Experimental results

## CaAl2Si4O12(H2O)4 (laumontite, single listed index)
Experimental results
refractive index: 1.524

## YAlO3 (orthorhombic perovskite, Pbnm, laser-doped, along a)
Experimental results
refractive index: 1.932

## Ca3Fe2(SiO4)3 (Ia-3d, at 589 nm, andradite, demantoid, natural gem)
Experimental results
refractive index: 1.89

## LiNbO3 (in the basal plane)
Experimental results
refractive index: 2.2

## YAlO3 (least principal value)
Experimental results
refractive index: 1.923

## CaMgSiO4 (at 589 nm, monticellite, least principal value)
Experimental results
refractive index: 1.641

## KNbO3 (at 633 nm, ferroelectric mm2 phase, along c)
Experimental results
refractive index: 2.167

## AgCl (at 2200 nm)
Experimental results
refractive index: 2